AgMg is metallic, so its band gap is 0 eV. The valence and conduction bands of AgIO3 are separated by around 3.4 eV. Ag2BaGeS4 has a 2.12 eV band gap. AgY has a band gap of 0 eV. It is a metal.